Values from experiment

Experiments find that ZrO2 (film, 3d3/2, for Zr) has a core-level binding energy of 184.2 eV.